Laboratory data

compound	optical gap (lab-measured) [eV]
Cu2O (film, direct, film S4 of increasing thickness series, Tauc plot)	2.2
GaN (polycrystal, optical absorption)	3.4